{"formula": "Pu (β, above 125 C, I2/m setting)", "source": "measured", "monoclinic angle β [°]": 92.13}
{"formula": "CePO4 (monazite)", "source": "measured", "monoclinic angle β [°]": 103.83}
{"formula": "Ca2Mn3O8 (powder)", "source": "measured", "monoclinic angle β [°]": 109.8}
{"formula": "CoP2 (monoclinic)", "source": "measured", "monoclinic angle β [°]": 116.82}